Measured properties

BeF2 (tetragonal C9 type) by measurement -> unit cell a = 6.6 Å, c = 6.74 Å
Co2CrAl (polycrystal, B2, not annealed; doubled cell, as for L2_1) by measurement -> unit cell a = 5.73 Å